Bi (rhombohedral, 273 K) | experimental | resistivity 107 μΩ cm
MoSi2 (ceramic, 0-10% porosity, 293 K) | experimental | resistivity 22 μΩ cm
K (329.25 K) | experimental | resistivity 8.05 μΩ cm
TiN (Fm-3m, NaCl type) | experimental | resistivity 40 μΩ cm